Task: give the experimental result for Sm1.2Lu1.8Fe5O12 (film, garnet).
Answer: saturation magnetisation 0.145 T

Q: What saturation magnetisation has been measured for Nd2YScFe4O12 (garnet, rises about 2% per tesla, 77 K)?
A: 0.2528 T.

Task: give the experimental result for Sm2Fe17N3 (298 K).
Answer: saturation magnetisation 1.546 T

Task: give the experimental result for CrBr3 (R-3).
Answer: saturation magnetisation 0.325 T

Q: What saturation magnetisation has been measured for Co5Y (298 K)?
A: 1.11 T.

Q: What saturation magnetisation has been measured for SmFeO3 (orthoferrite, weak net moment of canted antiferromagnet)?
A: 0.00842 T.

Task: give the experimental result for GdMn2 (Fd-3m, MgCu2 type, 0 K).
Answer: saturation magnetisation 0.2 T

Q: What saturation magnetisation has been measured for Ni (0 K)?
A: 0.653 T.

Task: give the experimental result for Fe73Al5Ga2P10B4C6 (amorphous).
Answer: saturation magnetisation 1.06 T

Task: give the experimental result for Fe80B20 (amorphous, rapidly quenched, 298 K).
Answer: saturation magnetisation 1.55 T

Q: What saturation magnetisation has been measured for Y2Fe14B (tetragonal, 300 K)?
A: 1.42 T.

Task: give the experimental result for BaFe12O19 (film, magnetoplumbite, field perpendicular to film, sputtered at 300 W, 550 C substrate, along c).
Answer: saturation magnetisation 0.519 T